Reported measurements

GaAs (at 1058 nm, d14) | lab-measured | second-harmonic coefficient 191 pm/V
GaSb (F-43m, at 10600 nm, zincblende, d14) | lab-measured | second-harmonic coefficient 345 pm/V
GaAs (cubic, d14, for mid-infrared use) | lab-measured | second-harmonic coefficient 94 pm/V
SiO2 (at 1064 nm, α-quartz, d111 (d11)) | lab-measured | second-harmonic coefficient 0.3 pm/V